Values from experiment

According to lab measurements, K2Mg2(SO4)3 (P213, at 589 nm, langbeinite, natural, Hall, Tyrol) has a refractive index of 1.5.
According to lab measurements, Mg2B12O20(H2O)15 (at 589 nm, macallisterite, along c) has a refractive index of 1.5.